Measured properties

Task: give the experimental result for NbBr5.
Answer: heat of fusion 35.6 kJ/mol

Task: give the experimental result for KCl.
Answer: heat of fusion 26.76 kJ/mol

Q: What heat of fusion has been measured for WOCl4?
A: 33 kJ/mol.

Task: give the experimental result for Ti.
Answer: heat of fusion 14.15 kJ/mol

Q: What heat of fusion has been measured for Se?
A: 6.6944 kJ/mol.

Q: What heat of fusion has been measured for MnCl2 (R-3m)?
A: 37.6 kJ/mol.

Q: What heat of fusion has been measured for P (white α)?
A: 0.629 kJ/mol.

Q: What heat of fusion has been measured for LiNO3?
A: 25.35 kJ/mol.